compound	mean surface energy (lab-measured) [J/m²]
Pb (557 to 589 K)	0.56
Au (solid-vapour, average over orientations, at high temperature)	1.4
Al (Fm-3m, fcc)	1.1
Si3N4 (powder, clean powder)	1.8
Sn (at high temperature)	0.69
Cu0.9943Sb0.0057 (1223 K)	0.95
Sn (at the melting point)	0.69
Zn (surface tension of solid, 653 K)	0.83
Ni (Fm-3m, fcc, average orientation)	2.3
Cu (solid-vapor)	1.7
WC	2.8
Cu (Fm-3m, fcc)	1.8